Reported measurements

- Au (fcc, 298 K): heat capacity (experimental) 25 J/(mol K)
- Ni (mean value, about room temperature to 100 C): heat capacity (experimental) 26 J/(mol K)
- Se (monoclinic, 298.15 K): heat capacity (experimental) 25 J/(mol K)
- As2O3 (313 K): heat capacity (experimental) 101 J/(mol K)
- S (mean value, about room temperature to 100 C): heat capacity (experimental) 24 J/(mol K)
- Sb: heat capacity (experimental) 25 J/(mol K)
- UN (293 K): heat capacity (experimental) 45 J/(mol K)
- CuSO4: heat capacity (experimental) 107 J/(mol K)